Reported measurements

| compound | bond length [Å], lab-measured |
|---|---|
| RuP4 (h (triclinic), average, P atoms with two P neighbours, for P-P) | 2.198 |
| As4S5 (P21/m, uzonite, intramolecular, for As-As) | 2.55 |
| Cd3P2 (P42/nmc, for Cd-P) | 2.52 |
| Ni2SiO4 (Pnma, α (olivine), average metal-oxygen distance, for Ni-O) | 2.09 |
| Cu(NH3)4(CuI2)2 (P-1, Cu(II) site, N(1), for Cu-N) | 2.16 |
| NaAlSiO4 (zeolite A, mean over the AlO4 tetrahedron, for Al-O) | 1.731 |
| Si3N4 (β, average of distinct Si-N bonds, for Si-N) | 1.736 |
| Ta (bcc, for Ta-Ta, 298 K) | 2.9 |
| (Mn0.37Fe0.63)2O3 (Ia-3, cubic bixbyite, mixed Mn/Fe 8(a) site, for Mn-O, 298 K) | 2.009 |
| Rb (Im-3m, A2 (bcc), for Rb-Rb, 298 K) | 4.939 |
| As2S3 (amorphous, average bond length, for As-S) | 2.27 |
| Ge (for Ge-Ge) | 2.44 |
| MoOCl3(POCl3) (P21/c, for P-O) | 1.44 |
| MnP4 (monoclinic 8-layer (8L), average, P atoms with two P neighbours, for P-P) | 2.228 |
| Kr (Fm-3m, fcc, cryogenic solid, for Kr-Kr) | 4.03 |
| CdCl2 (R-3m, CdCl2 type, for Cd-Cl) | 2.65 |